Laboratory data

composition	transverse speed of sound (experimental) [m/s]
LiNbO3 (R3c, congruent composition, quasi-transverse, polarised along Z, along Y)	4494.3
Ti4AlN3 (413 MAX phase)	5201
Pb (annealed, 298 K)	700
Ca3TaGa3Si2O14 (langasite type, pure shear, displacement along X, along Y axis [10-10])	3093
NaCN (Fm-3m, cubic, NaCl type (NaCN I), fast transverse mode, along [110], 353 K)	1967
Si (along [100])	5843
Fe (Armco iron (commercially pure))	3240
PbIn0.135Mg0.1333Nb0.4017Ti0.33O3 (poled along [001]C, gives c44E, along [001])	2900
Zn4Si2O7(OH)2(H2O) (hemimorphite, single observed shear mode, near a-c plane; along = direction cosines, along [-0.986,0.028,-0.167], 298 K)	3246
Mo (polycrystal)	3500
Zn4Si2O7(OH)2(H2O) (hemimorphite, single observed shear mode, near b-c plane; along = direction cosines, along [0.018,-0.707,0.708], 298 K)	3422
Bi6Cu2Se3.4Cl0.6O6 (polycrystal)	1597